Experimental results

As measured, LiLu(SO4)2 (incongruent) is found to have a melting point of 655 °C.
As measured, Cs3SmCl6 (β) is found to have a melting point of 886 °C.
As measured, KAlSi3O8 (potassic feldspar, incongruent, to leucite plus liquid; approximate) is found to have a melting point of 1150 °C.
As measured, CdGeP2 is found to have a melting point of 790 °C.